Tl (β, for Tl, 503 to 553 K) | lab-measured | diffusion prefactor D0 0.7 cm²/s
Fe (Im-3m, α, for C, 223 to 473 K) | lab-measured | diffusion prefactor D0 0.004 cm²/s
Pr (β, for Ag, 1153 to 1177 K) | lab-measured | diffusion prefactor D0 0.032 cm²/s
Ni0.8209Mn0.1694Ti0.0097 (for Mn) | lab-measured | diffusion prefactor D0 1.09 cm²/s
Au (dilute, for Ni, 975 to 1261 K) | lab-measured | diffusion prefactor D0 0.034 cm²/s
Ag (for Cu) | lab-measured | diffusion prefactor D0 0.52 cm²/s
Cu0.417Zn0.583 (γ brass, chemical interdiffusion, for Zn, 648 to 923 K) | lab-measured | diffusion prefactor D0 0.0245 cm²/s
Pb (for Ni, 481 to 593 K) | lab-measured | diffusion prefactor D0 0.0094 cm²/s
InAs (bulk section of profile, for Au, 873 to 1163 K) | lab-measured | diffusion prefactor D0 0.0058 cm²/s
Zr (Im-3m, polycrystal, β, for Mn, 1225 to 1420 K) | lab-measured | diffusion prefactor D0 0.0056 cm²/s
Pb0.802In0.198 (for In) | lab-measured | diffusion prefactor D0 0.00077 cm²/s
Co (ferromagnetic and paramagnetic ranges, for C, 1073 to 1673 K) | lab-measured | diffusion prefactor D0 0.31 cm²/s
Ni (dilute Co tracer, for Co) | lab-measured | diffusion prefactor D0 1.46 cm²/s
Ag (volume diffusion, for Ag) | lab-measured | diffusion prefactor D0 0.99 cm²/s
BeO (for He, 1353 to 1673 K) | lab-measured | diffusion prefactor D0 0.0025 cm²/s
Nb (for Ta, 1151 to 2668 K) | lab-measured | diffusion prefactor D0 1 cm²/s